Reported measurements

compound	Néel temperature (measured) [K]
CrSCl0.33Br0.67	117
Ce (c-axis antiferromagnetic)	12
URu2Si2	18
V8O15 (weak ferromagnetism also suggested)	7
GdVO3 (V sublattice ordering)	113
TlMnF4(H2O) (powder, approximate, susceptibility peak)	8
GdH2 (Fm-3m, β, CaF2 type)	21
FeO	198